## Fe2MnSi (Fm-3m, L21, complex spin structure below 73 K)
Experimental results
Curie temperature: 205 K

## GdFeAl
Experimental results
Curie temperature: 264 K

## Gd
Experimental results
Curie temperature: 296 K

## La0.75Ca0.125Sr0.125MnO3
Experimental results
Curie temperature: 275 K

## Bi2NiMnO6 (B-site ordered double perovskite)
Experimental results
Curie temperature: 140 K

## La0.9Ca0.1MnO3 (Pnma)
Experimental results
Curie temperature: 160 K

## BaFe12O19
Experimental results
Curie temperature: 733 K

## Gd0.6Y0.4
Experimental results
Curie temperature: 84 K

## Co1.6Ni0.4VO4 (Fd-3m, spinel)
Experimental results
Curie temperature: 170 K

## Pd0.9972Fe0.0028
Experimental results
Curie temperature: 9 K

## Fe3Pt (Pm-3m, L1_2, degree of order S = 0.57)
Experimental results
Curie temperature: 353 K

## Sm0.09Ca0.91MnO3 (polycrystal, bulk sample, approximate, phase-separated magnetic state)
Experimental results
Curie temperature: 107 K

## Ni1.5Fe1.25Sb0.25O4
Experimental results
Curie temperature: 710 K

## Dy (α′, on cooling)
Experimental results
Curie temperature: 90 K

## Mn3.4Ge
Experimental results
Curie temperature: 870 K

## Ni3B7O13I (Pca21, weak ferromagnet)
Experimental results
Curie temperature: 60 K